Values from experiment

As measured, Mn0.5Zn0.5Fe2O4 is found to have a saturation magnetisation of 0.38 T.
As measured, Fe (99.95% pure) is found to have a saturation magnetisation of 2.14 T.
Fe (soft iron, commercial purity) was studied experimentally, and its saturation magnetisation equals 2.15 T.
As measured, Fe (film, bcc, 25 nm epitaxial film on GaAs(001), 298 K) is found to have a saturation magnetisation of 2.14 T.
As measured, Y3Fe3.9Ga1.1O12 (film) is found to have a saturation magnetisation of 0.0214 T.
As measured, CoFe2O4 (spinel, 293 K) is found to have a saturation magnetisation of 0.503 T.
As measured, CrO2 (film, 298 K) is found to have a saturation magnetisation of 0.548 T.
As measured, Y2.86La0.14Fe3.75Ga1.25O12 (film) is found to have a saturation magnetisation of 0.015 T.
Ca2Bi1V1Fe4O12 (Ia-3d, garnet, flux-grown) was studied experimentally, and its saturation magnetisation equals 0.00553 T.
As measured, SrFe12O19 is found to have a saturation magnetisation of 0.459 T.
Fe67W13O20 (film, bcc, as-deposited, oxygen-supersaturated) was studied experimentally, and its saturation magnetisation equals 1.3 T.
As measured, Fe75B20Zr5 (amorphous) is found to have a saturation magnetisation of 1.32 T.